CaF2 (Fm-3m, CaF2 type) by measurement -> pressure derivative of the bulk modulus 4.8
Fe3Al2Si3O12 (Ia-3d, almandite) by measurement -> pressure derivative of the bulk modulus 4.7
ZrGeO4 by measurement -> pressure derivative of the bulk modulus 4.5
GeO2 (quartz type) by measurement -> pressure derivative of the bulk modulus 6.8
Pu (P21/m, alpha, isothermal, from fit to compression data up to 21 GPa, 298 K) by measurement -> pressure derivative of the bulk modulus 10.548
Mg2SiO4 (Fd-3m, ringwoodite) by measurement -> pressure derivative of the bulk modulus 4.2
SiO2 (α-quartz, adiabatic bulk modulus, 298 K) by measurement -> pressure derivative of the bulk modulus 6
Mg0.88Fe0.12SiO3 (powder, orthorhombic perovskite) by measurement -> pressure derivative of the bulk modulus 3.9
MgO (296 K) by measurement -> pressure derivative of the bulk modulus 4.487
Fe (298 K) by measurement -> pressure derivative of the bulk modulus 5.3
Mg0.75Fe0.25Al2O4 (Fd-3m, spinel) by measurement -> pressure derivative of the bulk modulus 4.92
GaSb (6-coordinate, high-pressure phase) by measurement -> pressure derivative of the bulk modulus 7.7
MgO (298 K) by measurement -> pressure derivative of the bulk modulus 4.267
Mg0.058Fe0.942O (Fm-3m, powder, B1, isothermal, fitted with prior 3.8 +/- 0.3) by measurement -> pressure derivative of the bulk modulus 3.79
NaAlSi3O8 (albite) by measurement -> pressure derivative of the bulk modulus 6
ZnO by measurement -> pressure derivative of the bulk modulus 4.8
Cu by measurement -> pressure derivative of the bulk modulus 5.48
MgO (Fm-3m, periclase, adiabatic, 1200 K) by measurement -> pressure derivative of the bulk modulus 4.27
ThSb (8-coordinate, high-pressure phase) by measurement -> pressure derivative of the bulk modulus 5.1
SiO2 (α-quartz, isothermal, Voigt-Reuss-Hill average from single-crystal data) by measurement -> pressure derivative of the bulk modulus 6.4
ZnO (P63mc, zincite) by measurement -> pressure derivative of the bulk modulus 4.8
Cu (isothermal) by measurement -> pressure derivative of the bulk modulus 5.2
Sn (8-coordinate, high-pressure phase) by measurement -> pressure derivative of the bulk modulus 5.5
V2O3 by measurement -> pressure derivative of the bulk modulus 7.5
Al by measurement -> pressure derivative of the bulk modulus 4.72
Mn2O3 by measurement -> pressure derivative of the bulk modulus 7.35
Hf3N4 by measurement -> pressure derivative of the bulk modulus 5.3
SiO2 (coesite) by measurement -> pressure derivative of the bulk modulus 1.8
Ag (adiabatic modulus, isothermal pressure derivative, 298 K) by measurement -> pressure derivative of the bulk modulus 6.18
K (isothermal) by measurement -> pressure derivative of the bulk modulus 4.208
CsBr (Pm-3m, CsCl structure, isothermal pressure derivative of adiabatic modulus, 298 K) by measurement -> pressure derivative of the bulk modulus 5.39
CsI by measurement -> pressure derivative of the bulk modulus 5.75